Experiment gives Rh0.653Ru0.347 (α, annealed at 950 °C, coexisting with ε phase) a unit cell of a = 3.815 Å.
Experiment gives BiTeI (P-3m1, hexagonal) a unit cell of a = 4.31 Å, c = 6.83 Å.